Values from experiment

BaTe4O9 (ceramic, monoclinic, microwave frequency) was studied experimentally, and its static permittivity equals 17.5.

As measured, SrTiO3 (Pm-3m, cubic perovskite, at 1.5 MHz, 294 K) is found to have a static permittivity of 264.

Al2O3 (ceramic, at 1 kHz, vitreous (dense) 99.5% alumina, 298 K) was studied experimentally, and its static permittivity equals 10.

As measured, GaPO4 (alpha-quartz type, clamped, along c, 298 K) is found to have a static permittivity of 6.6.

As measured, (Ba0.7Sr0.3)0.995Nd0.005Ti0.99Mn0.01O3 (ceramic, tetragonal, at 1 kHz) is found to have a static permittivity of 1876.

As measured, SiO2 (amorphous, fused silica glass, at 1 MHz, 298 K) is found to have a static permittivity of 3.78.

As measured, LiTaO3 (at 1 kHz, pyroelectric detector crystal) is found to have a static permittivity of 47.

Al2O3 (sapphire, approximate, microwave substrate, along c) was studied experimentally, and its static permittivity equals 11.6.